{"formula": "Cu2MgSiSe4 (orthorhombic)", "source": "experimental", "unit cell": "a = 7.95 Å, b = 6.8 Å, c = 6.51 Å"}
{"formula": "Er2GeO5 (B2/b setting, c unique)", "source": "experimental", "unit cell": "a = 14.86 Å, b = 10.56 Å, c = 6.83 Å"}
{"formula": "KAlSi3O8 (sanidine, Al/Si disordered)", "source": "experimental", "unit cell": "a = 8.6 Å, b = 13.03 Å, c = 7.18 Å"}
{"formula": "(H2O)0.66Fe2F6 (hexagonal tungsten bronze, orthorhombic deformation)", "source": "experimental", "unit cell": "a = 7.42 Å, b = 12.73 Å, c = 7.53 Å"}
{"formula": "Fe2SiO4 (olivine, natural crystal, about 10% Mg for Fe)", "source": "experimental", "unit cell": "a = 4.82 Å, b = 10.47 Å, c = 6.1 Å"}
{"formula": "Ca (γ, cI2, phase stable above 737 C)", "source": "experimental", "unit cell": "a = 4.48 Å"}
{"formula": "Na(H3O)((UO2)3(SeO3)2O2)(H2O)4 (larisaite, unique axis c, gamma 90.039 deg)", "source": "experimental", "unit cell": "a = 6.98 Å, b = 7.65 Å, c = 17.25 Å"}
{"formula": "InAlCuO4 (R-3m, (1,1)-type)", "source": "experimental", "unit cell": "a = 3.31 Å"}